Measured properties

compound & method & transition pressure [kbar] \\
\hline
HgTe (to cinnabar (B9) structure) & experiment & 20 \\
BaFeSi4O10 (P4/ncc, gillespite, high form, to tilted low-symmetry form, 296 K) & experiment & 12 \\
Gd (P63/mmc, hcp, to Sm-type structure) & experiment & 25 \\
CaCO3 (R-3c, calcite, to calcite II (P21/c)) & experiment & 15 \\